Reported measurements

By experiment, one obtains for Si (density-of-states) a hole mass of 0.549 m_e.
Measurements on Hg0.8Cd0.2Te (77 K) yield a hole mass of 0.55 m_e.
By experiment, one obtains for CdS (density-of-states, 298 K) a hole mass of 1.02 m_e.
By experiment, one obtains for Si (Fd-3m, diamond, 298 K) a hole mass of 0.5 m_e.
Measurements on GaSb (F-43m, light holes) yield a hole mass of 0.04 m_e.
Measurements on GaAs (zincblende, light holes, 300 K) yield a hole mass of 0.082 m_e.
Measurements on ZnO (P63mc, wurtzite, C valence band, in the basal plane) yield a hole mass of 0.55 m_e.
Measurements on GaAs (density-of-states, split-off band included) yield a hole mass of 0.53 m_e.
Measurements on CdS (P63mc, wurtzite, A valence band (Γ9), in the basal plane) yield a hole mass of 0.42 m_e.
Measurements on Ga0.5In0.5Sb (polycrystal, 2.8e+18 carriers per cm³, p-type, 300 K) yield a hole mass of 0.23 m_e.
By experiment, one obtains for PbTe (cubic, 298 K) a hole mass of 0.29 m_e.
By experiment, one obtains for GaP (along [100], light holes) a hole mass of 0.16 m_e.
By experiment, one obtains for CdTe (light holes) a hole mass of 0.11 m_e.
By experiment, one obtains for CdTe (heavy hole, along [111]) a hole mass of 0.84 m_e.
Measurements on GaN (hexagonal (C6v), light holes) yield a hole mass of 0.3 m_e.
By experiment, one obtains for GaSe (density-of-states, approximate value, p-type) a hole mass of 0.5 m_e.
Measurements on Ge (density-of-states, 300 K) yield a hole mass of 0.385 m_e.
By experiment, one obtains for Ge (Fd-3m, diamond, light holes, 4.2 K) a hole mass of 0.044 m_e.
Measurements on PbSe (longitudinal, 298 K) yield a hole mass of 0.095 m_e.
Measurements on CdInSe2 (tetragonal (β)) yield a hole mass of 0.23 m_e.
By experiment, one obtains for BiSbTe3 (cyclotron mass, p-type metallic sample) a hole mass of 0.14 m_e.
By experiment, one obtains for Bi2Te3 (R-3m, trigonal) a hole mass of 0.24 m_e.
By experiment, one obtains for CuInTe2 (from free carrier effects, in the basal plane) a hole mass of 0.85 m_e.
Measurements on ZnO (P63mc, wurtzite, C valence band, along c) yield a hole mass of 0.31 m_e.
Measurements on GaAs yield a hole mass of 0.52 m_e.
By experiment, one obtains for ZnTe (light holes, 298 K) a hole mass of 0.18 m_e.
Measurements on GaSe (in the basal plane) yield a hole mass of 0.8 m_e.
Measurements on Si (density-of-states, combined from heavy and light hole masses) yield a hole mass of 0.58 m_e.
By experiment, one obtains for Sb2Te3 (R-3m, 7e+19 carriers per cm³, density-of-states, from transport) a hole mass of 0.34 m_e.
By experiment, one obtains for CdTe (F-43m, zincblende, 300 K) a hole mass of 0.63 m_e.
By experiment, one obtains for PbS (conductivity mass, band edge, from mt and ml, 4 K) a hole mass of 0.083 m_e.
Measurements on InSb (F-43m, zincblende, split-off, 300 K) yield a hole mass of 0.12 m_e.